Laboratory data

[measured] TiC: melting point = 3290 K
[measured] Er2S3: melting point = 2000 K
[measured] KNO3 (trigonal): melting point = 608 K
[measured] SrWO4: melting point = 1810 K
[measured] HgIn2Te4 (I-4, melting point or solidus): melting point = 980 K
[measured] H2O (ice, at 1 atm): melting point = 273 K
[measured] NaHg (incongruent): melting point = 485 K
[measured] GdF3: melting point = 1520 K
[measured] Al: melting point = 932 K
[measured] BF3 (triple point, 54 mm Hg): melting point = 144 K
[measured] NdS (cubic, column does not distinguish melting from decomposition): melting point = 2410 K
[measured] CS2 (triple point): melting point = 161 K
[measured] ClF3 (solid): melting point = 198 K
[measured] CaTiO3 (perovskite): melting point = 2220 K
[measured] Ti (β (bcc)): melting point = 1940 K
[measured] NaI: melting point = 933 K
[measured] Zr3Si2: melting point = 2500 K
[measured] Cu (ITS-90 freezing point at 1 atm): melting point = 1360 K
[measured] KHF2 (β): melting point = 512 K
[measured] B2H6 (monoclinic): melting point = 108 K
[measured] HBO2 (I): melting point = 509 K
[measured] Te7O6F30: melting point = 316 K